composition	formation enthalpy (measured) [kJ/mol]
MgCl2 (chlormagnesite, 298.15 K)	-641.3
UAl2 (Fd-3m, C15, 298 K)	-92.3